| composition | unit cell, measured |
|---|---|
| I2 (orthorhombic, 298 K) | a = 7.27 Å, b = 4.79 Å, c = 9.79 Å |
| Er3Ni2.8Ga8.2 (La3Al11 type) | a = 4.13 Å, b = 12.25 Å, c = 9.41 Å |
| H2MoO4(H2O) | a = 7.34 Å, b = 6.91 Å, c = 3.77 Å |
| Bi4Ti2.40Mn0.60O11.4 (layered perovskite, B2cb setting, 298 K) | a = 5.402 Å, b = 5.416 Å, c = 32.733 Å |
| NaClO3 (cubic) | a = 6.583 Å |
| KHF2 (I4/mcm, F5_2 type) | a = 5.68 Å, c = 6.82 Å |
| NaNiF3 (orthorhombic perovskite) | a = 5.529 Å, b = 7.695 Å, c = 5.369 Å |
| ZnLu2S4 (olivine type) | b = 7.658 Å |
| SrZnSnSe4 (orthorhombic) | a = 21.716 Å, b = 21.863 Å, c = 13.127 Å |
| MnFeAs (P4/nmm, Cu2Sb type) | a = 3.735 Å, c = 6.035 Å |
| SiO2 (orthorhombic high tridymite, natural, from meteorite, 493 K) | a = 8.74 Å, b = 5.04 Å, c = 8.24 Å |
| Mg (P63/mmc, hcp, 298 K) | a = 3.202 Å, c = 5.199 Å |
| CaMnFe(PO4)2(OH)(H2O)4 (wilhelmvierlingite) | a = 14.8 Å, b = 18.7 Å, c = 7.31 Å |
| Sn (α) | a = 6.47 Å |
| Fe3O4 (Fd-3m, spinel, coexisting with wustite, quenched from 1000 C) | a = 8.396 Å |
| Cs2B8O13 (powder) | a = 14.34 Å, c = 12.38 Å |
| Cs2KDyCl6 (Fm-3m, elpasolite (cubic K2NaAlF6 type)) | a = 11.159 Å |
| NaAgO (I4/mmm) | a = 9.52 Å, c = 4.617 Å |
| K0.5Rb0.5MnF3 (cubic) | a = 4.227 Å |
| Ba0.4Sr0.6TiO3 (Pm-3m, powder, cubic perovskite) | a = 3.941 Å |
| NdCo4P8Ge4 (Im-3, filled skutterudite) | a = 7.908 Å |
| La0.8Gd0.2TiO3 (powder, orthorhombic Pbnm, 298 K) | a = 5.593 Å, b = 5.627 Å, c = 7.885 Å |
| AgTlSe2 (P-31m, 298 K) | a = 9.7 Å, c = 8.25 Å |
| TaB (CrB type) | a = 3.276 Å, b = 8.669 Å, c = 3.157 Å |
| CaSnO3 (orthorhombic perovskite) | a = 5.519 Å, b = 7.884 Å, c = 5.668 Å |
| MgBr2 (P-3m1, CdI2 type) | a = 3.839 Å |
| (CeS)1.16NbS2 (misfit layer structure, NbS2 sublattice, Fm2m) | a = 3.311 Å, b = 5.765 Å, c = 22.82 Å |
| CuGaSe2 (I-42d, chalcopyrite, 298 K) | a = 5.61 Å, c = 11 Å |
| AuSn (P63/mmc, NiAs type (B8)) | a = 4.35 Å, c = 5.55 Å |
| CrGe (P213, FeSi type (B20)) | a = 4.8 Å |
| Tb2WO6 | a = 16.6 Å, c = 5.386 Å |
| PrCdIn (P63/mmc, CaIn2 type) | a = 4.907 Å, c = 7.609 Å |